Measured properties

- PbMoO4 (I41/a, scheelite, LO, Eu mode): highest zone-centre phonon (measured) 886 cm⁻¹